Laboratory data

Measurements on Ti (P63/mmc, α (hcp), 298 K) yield an elastic constant C33 of 181 GPa.